{"formula": "KNbO3 (at 488 nm, orthorhombic, along a, 298 K)", "source": "experimental", "refractive index": 2.4}
{"formula": "KAlSi3O8 (at 589 nm, orthoclase (adularia, moonstone), greatest principal value)", "source": "experimental", "refractive index": 1.5}
{"formula": "Sc2O3 (film, at 450 nm, mean of seven laboratories)", "source": "experimental", "refractive index": 1.9}
{"formula": "Ge2Sb2Te5 (film, at 780 nm, crystalline phase, 298 K)", "source": "experimental", "refractive index": 4.7}
{"formula": "Si (Fd-3m, at 5000 nm, diamond)", "source": "experimental", "refractive index": 3.4}
{"formula": "ZnTe (film, at 550 nm)", "source": "experimental", "refractive index": 3.2}
{"formula": "Al(OH)3 (P21/c, at 589 nm, gibbsite, least principal value)", "source": "experimental", "refractive index": 1.6}
{"formula": "BaSO4 (at 589 nm, middle principal value)", "source": "experimental", "refractive index": 1.6}
{"formula": "Rb2Cu(SO4)2(H2O)6 (P21/c, at 589 nm, middle principal value)", "source": "experimental", "refractive index": 1.5}
{"formula": "LaF3 (at 546.07 nm, hexagonal, along c)", "source": "experimental", "refractive index": 1.6}
{"formula": "(UO2SO4)2(H2SO4)(H2O)5 (Pnnm, greatest principal value)", "source": "experimental", "refractive index": 1.6}
{"formula": "BaSO4 (Pnma, at 589 nm, baryte, natural, about 3% Sr, greatest principal value)", "source": "experimental", "refractive index": 1.6}